- MnSn(BO3)2 (tusionite): density (lab-measured) 4.8 g/cm³
- Na3AlSiTe4 (directly measured density): density (lab-measured) 3.9 g/cm³
- Ba2Al4(CO3)4(OH)8(H2O)3 (Pmma, dresserite, calculated from unit cell): density (lab-measured) 3.1 g/cm³
- MnCrF5 (orthorhombic): density (lab-measured) 3.7 g/cm³
- ReP2 (cubic): density (lab-measured) 8.8 g/cm³
- CsH (X-ray density): density (lab-measured) 3.4 g/cm³
- PbTe (altaite, typical average for mineral): density (lab-measured) 8.1 g/cm³
- PbF2: density (lab-measured) 8.4 g/cm³
- CaSnSiO5 (C2/c, malayaite, from X-ray cell): density (lab-measured) 4.5 g/cm³
- GdBa2SbO6 (Fm-3m): density (lab-measured) 7.1 g/cm³
- RhF6 (cubic, 298 K): density (lab-measured) 3.1 g/cm³
- Al2O3 (sapphire): density (lab-measured) 4 g/cm³
- CdSe (F-43m, zincblende, 300 K): density (lab-measured) 5.7 g/cm³
- Rb2Cr2O7 (P-1, triclinic, directly measured density, not X-ray): density (lab-measured) 3.1 g/cm³
- Pb2SO5 (C2/m, lanarkite, X-ray density from cell): density (lab-measured) 7.1 g/cm³
- Dy6Cl13 (C2/c): density (lab-measured) 4.9 g/cm³
- Cd2ZrF8(H2O)6 (C2/c): density (lab-measured) 3.3 g/cm³
- FeCO3 (hexagonal crystals, 298 K): density (lab-measured) 3.9 g/cm³
- Cu(UO2)2(AsO4)2(H2O)8 (P42/n, meta-zeunerite): density (lab-measured) 3.6 g/cm³
- HBr(H2O)3 (Aea2, X-ray density, 211 K): density (lab-measured) 2.1 g/cm³
- LiAl5O8 (zeta alumina, cubic): density (lab-measured) 3.6 g/cm³
- BN (P63mc, wurtzite, calculated from X-ray data): density (lab-measured) 3.5 g/cm³
- CoSbS (Pbca, pararammelsbergite type, ordered, 298 K): density (lab-measured) 7 g/cm³
- Zn4Si2O7(OH)2(H2O) (hemimorphite): density (lab-measured) 3.5 g/cm³
- Mg3Si4O10(OH)2 (talc, calculated from X-ray cell): density (lab-measured) 2.8 g/cm³
- Eu3Al2As4 (monoclinic, from X-ray cell, 200 K): density (lab-measured) 5.7 g/cm³
- Pt0.899Ir0.101: density (lab-measured) 22 g/cm³
- ZrSiO4 (tetragonal): density (lab-measured) 4.7 g/cm³
- La2S3 (type A): density (lab-measured) 4.9 g/cm³
- Eu2S3.81: density (lab-measured) 5.7 g/cm³
- MnSi (P213, FeSi type): density (lab-measured) 5.9 g/cm³
- HgSe (tiemannite): density (lab-measured) 8.4 g/cm³